Measured properties

Measurements on CaO (square of refractive index, labelled sodium D line) yield an electronic permittivity of 3.28.

By experiment, one obtains for CdSe (P63mc, wurtzite, in the basal plane, 300 K) an electronic permittivity of 6.2.

By experiment, one obtains for InSe (along c) an electronic permittivity of 4.9.

Measurements on AgGaTe2 (I-42d, chalcopyrite, along c) yield an electronic permittivity of 11.

Measurements on PbTe (low temperature) yield an electronic permittivity of 32.8.

Measurements on KI (Fm-3m, NaCl type) yield an electronic permittivity of 2.7.

By experiment, one obtains for GaP an electronic permittivity of 9.091.

By experiment, one obtains for SiC (α, from n squared) an electronic permittivity of 6.7.

By experiment, one obtains for SrO (Fm-3m, rocksalt) an electronic permittivity of 3.46.

Measurements on WS2 (R3m, 3R, derived from reflectance at 0.83 um, in the basal plane, 298 K) yield an electronic permittivity of 19.

Measurements on CaTiO3 (square of refractive index) yield an electronic permittivity of 6.

Measurements on Ge (Fd-3m, diamond, square of refractive index, 300 K) yield an electronic permittivity of 16.

Measurements on GaN (F-43m, zinc blende, 300 K) yield an electronic permittivity of 5.35.

By experiment, one obtains for GaP0.625As0.375 (300 K) an electronic permittivity of 9.6203.

By experiment, one obtains for NaI (Fm-3m, rock-salt) an electronic permittivity of 3.

By experiment, one obtains for CaWO4 (scheelite, in the basal plane) an electronic permittivity of 3.65.

By experiment, one obtains for CdTe (300 K) an electronic permittivity of 7.1.

By experiment, one obtains for RbF (low temperature) an electronic permittivity of 1.94.

By experiment, one obtains for Al0.24Ga0.76N (film, partially relaxed on GaN, along c) an electronic permittivity of 4.5.

By experiment, one obtains for CdGeAs2 (I-42d, chalcopyrite, along c) an electronic permittivity of 12.984.

Measurements on AgI (low temperature) yield an electronic permittivity of 4.91.

By experiment, one obtains for TlBr (at 5 K or lower, 5 K) an electronic permittivity of 5.64.

By experiment, one obtains for C (diamond) an electronic permittivity of 5.9.

Measurements on KI yield an electronic permittivity of 2.64.

By experiment, one obtains for CdSe (P63mc, wurtzite, along c) an electronic permittivity of 6.

By experiment, one obtains for BaO (from n squared) an electronic permittivity of 3.9.

Measurements on SrSe (Fm-3m, rock-salt) yield an electronic permittivity of 4.8.

By experiment, one obtains for CdSe (in the basal plane, 300 K) an electronic permittivity of 6.2.

Measurements on Sb2Te3 (in the basal plane, 300 K) yield an electronic permittivity of 51.

Measurements on MoS2 (P63/mmc, 2H, along c, 298 K) yield an electronic permittivity of 6.25.

Measurements on Ag3AsS3 (proustite, along c, 295 K) yield an electronic permittivity of 6.3.

By experiment, one obtains for KF (square of refractive index) an electronic permittivity of 1.8.